Experiment gives Bi (373 K) a thermal conductivity of 6.75 W/(m K).